Fe (Im-3m, δ (bcc), high-temperature phase, at or above 1392 C) by measurement -> unit cell a = 2.932 Å
CeN (Fm-3m, B1) by measurement -> unit cell a = 5.021 Å
Pu (α, primitive monoclinic, 294 K) by measurement -> unit cell a = 6.183 Å, b = 4.822 Å, c = 10.963 Å
Cu8SiS6 (orthorhombic) by measurement -> unit cell a = 6.993 Å
Fe3Th7 by measurement -> unit cell a = 9.823 Å, c = 6.211 Å
CaAl2Si4O12(H2O)4 (laumontite) by measurement -> unit cell a = 14.9 Å, b = 13.12 Å, c = 7.55 Å
BaCu2(VO4)2 (I-42d) by measurement -> unit cell a = 12.744 Å, c = 8.148 Å
LiHg (CsCl type) by measurement -> unit cell a = 3.294 Å